Values from experiment

## Zn0.256Mn0.679Fe2.066O4 (Fd-3m, ceramic, spinel, octahedral B site, sextet B2; minor oxide additives, for Fe, 298 K)
Measured results
hyperfine field: 373.7 kOe

## Fe (57Co impurity in host, for Co, 4.5 K)
Measured results
hyperfine field: 300 kOe

## Y3Fe5O12 (Fe3+, octahedral site, for Fe, 85 K)
Measured results
hyperfine field: 535 kOe

## HoFe2H2 (powder, Fe site with 1 H nearest neighbour, for Fe)
Measured results
hyperfine field: 215 kOe

## Fe2O3 (hematite, natural pigment in rock painting, outdoor ambient temperature, for Fe, 298 K)
Measured results
hyperfine field: 517 kOe

## CrCl3 (internal field, antiferromagnetic state, near 0 K, for Cr)
Measured results
hyperfine field: 260 kOe

## Yb6Fe23 (Fm-3m, Th6Mn23 type, f2 site, for Fe, 16 K)
Measured results
hyperfine field: 253 kOe

## Fe (bcc, for Fe, 4.2 K)
Measured results
hyperfine field: 339 kOe

## EuO (Fm-3m, rock-salt, saturation value, Eu2+, Eu-151, for Eu)
Measured results
hyperfine field: 300 kOe

## FeOOH (akaganéite (β), for Fe, 0 K)
Measured results
hyperfine field: 487 kOe

## Y2.9Ca0.1Sn0.1Fe4.9O12 (garnet, Sn on octahedral a-site, supertransferred field, for Sn, 4.2 K)
Measured results
hyperfine field: 209.5 kOe

## Cr0.4Co0.1Zn0.5Fe2O4 (Fd-3m, spinel, octahedral B site, for Fe, 298 K)
Measured results
hyperfine field: 178.68 kOe